## AsH3 (cubic, molecular centres on fcc lattice)
Measured results
unit cell: a = 6.4 Å

## YBa2Cu3O7 (ceramic, orthorhombic, approximate, grain interior)
Measured results
unit cell: c = 11.7 Å

## Li3N (hexagonal)
Measured results
unit cell: a = 3.648 Å, c = 3.875 Å

## Ag0.5Fe1.5SnS4 (ceramic, cubic)
Measured results
unit cell: a = 10.53 Å